## Li2SiO3 (nitrogen gas thermometer scale)
Experimental results
melting point: 1201 °C

## Pb2P2S6 (monoclinic)
Experimental results
melting point: 970 °C

## HgBr (HgCl type)
Experimental results
melting point: 407 °C

## TaB2 (P6/mmm, AlB2 type)
Experimental results
melting point: 3040 °C

## CsF
Experimental results
melting point: 690 °C

## CaSO4 (whisker)
Experimental results
melting point: 1450 °C

## B10H14
Experimental results
melting point: 99.5 °C

## NbCl5
Experimental results
melting point: 207 °C

## Sn (white)
Experimental results
melting point: 231.8 °C

## Cu2O (Pn-3m)
Experimental results
melting point: 1232 °C

## BBr3
Experimental results
melting point: -46.3 °C

## IrSb3 (Im-3, skutterudite, incongruent, peritectic decomposition temperature)
Experimental results
melting point: 1141 °C

## ICl (β)
Experimental results
melting point: 13.9 °C

## LaAg3
Experimental results
melting point: 990 °C

## NO2F (solid, triple point)
Experimental results
melting point: -166 °C

## Mg (P63/mmc, hcp)
Experimental results
melting point: 651 °C